Reported measurements

Nb3SiTe6 (orthorhombic) | measured | unit cell a = 6.35 Å, b = 13.94 Å, c = 11.51 Å
Li3PO4 (lithiophosphate) | measured | unit cell a = 6.12 Å, c = 4.85 Å
Tm3CrS6 (orthorhombic) | measured | unit cell a = 13.1 Å, b = 16.21 Å, c = 3.54 Å
MgCl2 | measured | unit cell a = 3.63 Å, c = 17.8 Å
Ce4Si3S12 (trigonal) | measured | unit cell c = 7.95 Å
Ca2SnS4 (orthorhombic) | measured | unit cell a = 13.88 Å
Mg5(SiO4)2F2 (chondrodite, monoclinic) | measured | unit cell a = 7.89 Å, b = 4.74 Å, c = 10.29 Å
Nb0.15Tc0.85 (I-43m, α-Mn type) | measured | unit cell a = 9.55 Å
BC4N (hexagonal) | measured | unit cell a = 2.47 Å, c = 10.9 Å
Sb2V3 (R-3m, Fe3Sn2 type) | measured | unit cell a = 5.55 Å, c = 20.35 Å
Ti0.9584Mo0.0416 (orthorhombic α'' martensite) | measured | unit cell a = 2.99 Å, b = 4.99 Å, c = 4.64 Å
Pb9(PO4)6 (apatite) | measured | unit cell a = 9.83 Å, c = 7.36 Å
CuFe2O4 (distorted spinel) | measured | unit cell a = 8.22 Å, c = 8.71 Å
MnF2 (P42/mnm, rutile) | measured | unit cell a = 4.87 Å
KCoF4 (TlAlF4-related) | measured | unit cell a = 7.53 Å, b = 7.58 Å, c = 5.79 Å
ZnWO4 (sanmartinite, wolframite type) | measured | unit cell a = 4.69 Å, b = 5.72 Å, c = 4.92 Å
Cu5FeS4 (bornite, pseudo-tetragonal cell) | measured | unit cell a = 10.95 Å, c = 21.86 Å
PbBi4Te7 (trigonal) | measured | unit cell a = 4.41 Å
LaSi2 (I41/amd, ThSi2 type, along a) | measured | unit cell a = 4.29 Å
EuI2 (monoclinic) | measured | unit cell a = 7.62 Å, b = 8.23 Å, c = 7.88 Å
Th2GeSe5 (tetragonal) | measured | unit cell a = 7.5 Å, c = 13.63 Å
Ni3GeC0.15 (cubic, fcc metal sublattice with interstitial C) | measured | unit cell a = 3.58 Å
AlN (Fm-3m, rock salt (B1)) | measured | unit cell a = 4.04 Å
Al3Ta (I4/mmm, DO22) | measured | unit cell a = 3.84 Å, c = 8.56 Å
Ce3Ni2Ga15 (P4/nmm) | measured | unit cell a = 4.28 Å, c = 39.08 Å
SiC (α hexagonal) | measured | unit cell a = 3.08 Å
Lu5Pd4Ge8 (Tm5Pd4Ge8 type, 298 K) | measured | unit cell a = 5.74 Å, b = 13.71 Å, c = 8.34 Å
KBH4 (Fm-3m) | measured | unit cell a = 6.73 Å
(H3O)Fe3(SO4)2(OH)6 (hydronium jarosite, synthetic) | measured | unit cell c = 16.98 Å
LuFe11Ti (I4/mmm, ThMn12 type) | measured | unit cell a = 8.46 Å, c = 4.77 Å
Sn18Zn6P21I8 (Pm-3n, clathrate type-I) | measured | unit cell a = 10.84 Å
Sc0.8Y0.2Ni2B2C (I4/mmm, 298 K) | measured | unit cell a = 3.48 Å, c = 10.65 Å